Bandgap
- Mo4Ru2Se8: 1.3 eV
- URuSn: 0 eV
- B4Ru4Sc: 0 eV
- CuLa3GeS7: 2.57 eV